composition, source, zone-centre LO phonon [meV]
InAs, measured, 30.5
"CdS (wurtzite, 4 K)", measured, 37.7
Ga0.52In0.48As (InAs-like mode), measured, 28.9
"ZnO (P63mc, wurtzite, from spacing of phonon replicas, low temperature)", measured, 72
InSb, measured, 24.5
"InSb (F-43m, zincblende, 300 K)", measured, 24.2
CdSe, measured, 26.3
Al0.53In0.47As (AlAs-like mode), measured, 45.5
GaSb (298 K), measured, 29
"PbTe (Fm-3m, cubic)", measured, 13.6
"HgTe (zincblende, 4 K)", measured, 17.1
"AlN (P63mc, wurtzite)", measured, 112.8
"InAs (film, 300 K)", measured, 29.5